compound & method & pressure derivative of the bulk modulus \\
\hline
Pb (195 K) & experiment & 5.447 \\
AgCl0.787Br0.213 (Fm-3m, rock salt, adiabatic modulus, 298 K) & experiment & 6.63 \\
InSb (F-43m, zincblende) & experiment & 3.65 \\
KI (300 K) & experiment & 6.277 \\